Experimental results

composition, source, refractive index
"Ti(SO4)2(H2O)4 (at 589 nm, middle principal value)", lab-measured, 1.653
"CaCuAlSi2O6(OH)3 (C2/m, at 589 nm, papagoite, least principal value)", lab-measured, 1.607
"Si3N4 (amorphous, film, typical passivation layer)", lab-measured, 1.9
"KNa3Si4Al4O16 (P63, at 589 nm, nepheline, along c)", lab-measured, 1.536
"Co(NH3)3(NO2)3 (first of two listed entries, greatest principal value)", lab-measured, 1.794
"ZnCl2 (at 589 nm, hexagonal crystals, along c)", lab-measured, 1.713
"SiC (F-43m, polycrystal, at 1523 nm, β, CVD)", lab-measured, 2.566
Au (at 775 nm), lab-measured, 0.232
"Ca2MgAl2BSi4O15(OH) (at 589 nm, magnesioaxinite, natural mineral, least principal value)", lab-measured, 1.656
"Na2HAsO4(H2O)7 (at 671 nm, greatest principal value)", lab-measured, 1.4746
"Al3(PO4)2(OH)3(H2O)5 (at 589 nm, wavellite, single value listed for anisotropic crystal)", lab-measured, 1.54
"ZnGa2O4 (at 800 nm, spinel)", lab-measured, 1.936